With a forbidden gap of 9.3 eV, Xe is an insulator. SnWO4 (α) ($E_g$ = 1.7 eV) is a semiconductor.